[experimental] Ni (sublimation energy): cohesive energy = 4.41 eV per atom
[experimental] Mo (standard enthalpy of sublimation): cohesive energy = 6.8 eV per atom